Values from experiment

composition	band gap (measured) [eV]
CaS (indirect, X-Γ, 2 K)	4.43
In2S3	2.1
Cs2TiBr6 (vacancy-ordered perovskite, direct)	1.8
MnSi1.73 (bulk, p-type degenerate, approximate, resistivity vs temperature)	0.4
InN (direct)	0.65
C (adamantine, 300 K)	5.6
Zn3As2 (direct, optical measurements, 5 K)	1.11
MgO	7.5
Zn(NH3)6Ag4Zn4Sn3Se13 (cubic, n-type)	2.09
CsI (Pm-3m, B2 (CsCl-type))	6.3
CdTe (direct, average of two measurements at liquid helium temperature, free exciton absorption, 4 K)	1.61
VO2 (monoclinic, semiconducting phase below 68 C)	0.7
TeI (α, electrical conductivity vs temperature)	1.3
BaTiO3 (tetragonal, approximate)	3.2
Cu2MgSnS4	1.6
P (monolayer, phosphorene (black phosphorus monolayer), quasiparticle gap of monolayer, polarization-resolved photoluminescence, 298 K)	2.2